## CdTe
Experimental results
pressure derivative of the bulk modulus: 4.3

## (Fe0.85Mn0.15)3Al2Si3O12 (Ia-3d, garnet, of the adiabatic modulus, at constant temperature, 298 K)
Experimental results
pressure derivative of the bulk modulus: 4.59

## GaP (F-43m, zincblende)
Experimental results
pressure derivative of the bulk modulus: 4.78

## Al2O3 (R-3c, corundum type, ruby, 0.05 mol% Cr, 300 K)
Experimental results
pressure derivative of the bulk modulus: 5

## NaCl (298 K)
Experimental results
pressure derivative of the bulk modulus: 4.927

## MgO (Fm-3m, periclase, adiabatic, 1200 K)
Experimental results
pressure derivative of the bulk modulus: 4.27

## Mg0.06Fe0.94O (magnesiowüstite, isothermal, from equation-of-state fit)
Experimental results
pressure derivative of the bulk modulus: 3.79

## DyMnO3 (Pnma, orthorhombic, Birch-Murnaghan fit)
Experimental results
pressure derivative of the bulk modulus: 1.6

## MgSiO3 (Pnma, bridgmanite)
Experimental results
pressure derivative of the bulk modulus: 3.7

## ThSb
Experimental results
pressure derivative of the bulk modulus: 5

## Xe (solid, Birch-Murnaghan fit to P-V data reduced to 0 K, 0 K)
Experimental results
pressure derivative of the bulk modulus: 5.48

## Ta (isothermal, 298 K)
Experimental results
pressure derivative of the bulk modulus: 3.8

## CsI (Pm-3m, CsCl type, adiabatic modulus, isothermal pressure derivative, 286 K)
Experimental results
pressure derivative of the bulk modulus: 5.46

## BaF2 (Fm-3m, fluorite, isothermal, 298 K)
Experimental results
pressure derivative of the bulk modulus: 5.09

## CuZn (isothermal pressure derivative of adiabatic modulus, 298 K)
Experimental results
pressure derivative of the bulk modulus: 3.24

## Pt (Vinet fit, 300 K)
Experimental results
pressure derivative of the bulk modulus: 5.08

## Fe (Im-3m, α, bcc, adiabatic)
Experimental results
pressure derivative of the bulk modulus: 5.29

## MgAl2O4 (spinel, adiabatic, from single-crystal moduli)
Experimental results
pressure derivative of the bulk modulus: 4.89

## MgO (periclase, 300 K)
Experimental results
pressure derivative of the bulk modulus: 4.2

## MgO (Fm-3m, rock salt, adiabatic modulus, isothermal pressure derivative, 298 K)
Experimental results
pressure derivative of the bulk modulus: 4.27

## W
Experimental results
pressure derivative of the bulk modulus: 3.83

## UO2
Experimental results
pressure derivative of the bulk modulus: 4.5

## Cd0.52Zn0.48Te
Experimental results
pressure derivative of the bulk modulus: 4.2

## ErS
Experimental results
pressure derivative of the bulk modulus: 5.4

## CrH (298 K)
Experimental results
pressure derivative of the bulk modulus: 11

## Al2SiO5 (Pnma, sillimanite)
Experimental results
pressure derivative of the bulk modulus: 5

## Al (Fm-3m, polycrystal, fcc)
Experimental results
pressure derivative of the bulk modulus: 4.4

## P (powder, rhombohedral, high-pressure phase, extrapolated to zero pressure)
Experimental results
pressure derivative of the bulk modulus: 3

## Mg2SiO4 (Pnma, olivine (forsterite), adiabatic, compression up to 16 GPa)
Experimental results
pressure derivative of the bulk modulus: 4.2

## SiO2 (α-quartz, adiabatic, Hill average from single-crystal elastic constants, 298 K)
Experimental results
pressure derivative of the bulk modulus: 6.42

## MnS (powder, alabandite)
Experimental results
pressure derivative of the bulk modulus: 4.2

## MgO (isothermal, third-order Birch-Murnaghan fit, 300 K)
Experimental results
pressure derivative of the bulk modulus: 4.1